TiCo2 (TiCo2(c), cubic) by measurement -> unit cell a = 6.716 Å
GdCu9.2Mn1.8 (Ce(Mn,Ni)11 type) by measurement -> unit cell a = 8.314 Å, c = 4.916 Å